Values from experiment

- CuInSe2 (chalcopyrite, donor, for Se vacancy): defect level below the conduction band (experimental) 60 meV
- GaAs (-/0 level, n-type, for As vacancy): defect level below the conduction band (experimental) 30 meV
- GaP (electron trap, nearest-neighbour associate, derived from exciton localisation energy, for Be(Ga)-O(P) associate): defect level below the conduction band (experimental) 115 meV
- Si (donor, shallowest reported, for As, 300 K): defect level below the conduction band (experimental) 54 meV
- SiC (6H, k1, k2 sites, thermal activation energy, tentative assignment, for Z1/Z2 center, 150 to 320 K): defect level below the conduction band (experimental) 625 meV
- Si (double donor, neutral (0/+), ground state 1s(A1), isolated tetrahedral site, for S): defect level below the conduction band (experimental) 318.32 meV
- CuInSe2 (donor, approximate, n-type crystals and films, defect assigned from stoichiometry, for In on Cu site): defect level below the conduction band (experimental) 21 meV
- Ge (Fd-3m, diamond structure, donor, substitutional, for Sb): defect level below the conduction band (experimental) 9.6 meV